By experiment, one obtains for Ba (Im-3m, bcc, for Ba-Ba, 293 K) a bond length of 4.348 Å.